Values from experiment

- Fe2Ti (reaction phase in brazed joint): nanoindentation hardness (measured) 13.3 GPa
- SiO2 (amorphous, film, wet thermal oxide, 1 um film on Si, 298 K): nanoindentation hardness (measured) 9.4 GPa